Ce2O3
Band gap: 2.4 eV

CsMoO3(IO3)
Band gap: 3.1 eV